Values from experiment

- ZnLa6Ge2S14: unit cell (measured) a = 10.34 Å
- Mg0.1Mn0.9Se (Fm-3m, NaCl type): unit cell (measured) a = 5.463 Å
- K5Nd(MoO4)4 (R-3m, palmierite, hexagonal axes): unit cell (measured) c = 20.86 Å
- PbRb2P4O12 (I-4): unit cell (measured) a = 7.567 Å, c = 10.357 Å
- Na3Sb (P63/mmc, Na3As type): unit cell (measured) a = 5.355 Å, c = 9.496 Å
- NH4I (CsCl type): unit cell (measured) a = 4.379 Å
- Ba3MgTa2O9 (Pm-3m, disordered cubic perovskite, 298 K): unit cell (measured) a = 4.088 Å
- LaBO3: unit cell (measured) a = 5.096 Å, b = 8.251 Å, c = 5.873 Å
- AlB2 (hexagonal): unit cell (measured) c = 3.252 Å
- NiCl2 (R-3m, CdCl2 type, 298 K): unit cell (measured) a = 3.481 Å, c = 17.3 Å
- PrCd3 (Fm-3m, D0_3 (BiF3 type)): unit cell (measured) a = 7.2 Å
- Au42.9In41.9Yb15.2 (Pa-3, 2/1 approximant, Tsai-type): unit cell (measured) a = 24.63 Å